Reported measurements

composition, source, formation enthalpy [kJ/mol]
"Na2O2 (hexagonal, 298 K)", experimental, -513
FeCl2(H2O)2 (298 K), experimental, -953
"CaAl2Si2O8 (anorthite, 298 K)", experimental, -4230
NbS2 (298.15 K), experimental, -356
KClO4 (298 K), experimental, -433
VF4 (298 K), experimental, -1340
"TaC (Fm-3m, B1, 298 K)", experimental, -144
"CF1.125 (graphite fluoride (CF)n, 298 K)", experimental, -196